Reported measurements

Ho(NO3)3(H2O)4 (tetrahydrate) was studied experimentally, and its formation enthalpy equals -2441.8 kJ/mol.
As measured, MoO2 (298 K) is found to have a formation enthalpy of -588.9 kJ/mol.